| compound | resistivity [μΩ cm], experimental |
|---|---|
| Fe (99.95% pure) | 10 |
| Pu (α, 298 K) | 145 |
| Cu2SnTe3 (conductivity, metallic compound, 298 K) | 76.923 |
| Al (700 K) | 7.3 |
| Mg0.9547Al0.0453 (273 K) | 13.1 |
| Mg3Al2 | 22.1 |
| Mg (bulk value) | 4.4 |
| Ag (bulk) | 1.5 |
| Au0.979Co0.021 (80 K) | 12.2 |
| Sn (β-Sn (white), 293 K) | 11 |
| Li (solid at melting point, 453.7 K) | 15.59 |
| Cd (residual resistivity subtracted, 295 K) | 7.27 |
| Nb2N (293 K) | 142 |
| Al (conductor material, average value) | 2.85 |
| Nb0.705Sn0.295 (vapour-deposited strip, 0.4 mm thick, 77 K) | 39 |
| GdB6 (ceramic, hot-pressed, extrapolated to zero porosity, 298 K) | 27 |
| Au0.5577Pd0.4423 (273 K) | 18.23 |
| Zr (α hcp) | 40 |
| Cd (residual resistivity subtracted, 150 K) | 3.6 |
| Na (high purity, given as conductivity, 300 K) | 4.69 |
| W0.742Re0.258 (1773 K) | 70.6 |
| Bi2Sr2CaCu2O8 (Bi-2212, annealed at 745 C in 10 mbar O2, 100 K) | 106 |
| Au (Fm-3m, fcc, 293 K) | 2.3 |
| Pd (annealed at 650 C, 673 K) | 25.5 |
| Mo (residual resistivity subtracted, 150 K) | 2.1 |
| Al64Cu20Co15Si1 (decagonal quasicrystal, along periodic axis, along c, 298 K) | 50 |
| Mg | 5 |
| YB4 (high-purity crystal, along [100], 300 K) | 26.2 |
| MgCu2 | 5.15 |
| Ti2AlC (ceramic) | 40 |
| Fe3O4 (magnetite, 298 K) | 5200 |
| Cu0.977Al0.023 (polycrystal, 350 K) | 5 |